As measured, Si (donor ground state, for P) is found to have a defect level below the conduction band of 45 meV.